Measured properties

compound, source, standard entropy [J/(mol K)]
UB2 (hexagonal), measured, 55.12
"Fe2O3 (hematite, 298 K)", measured, 87.44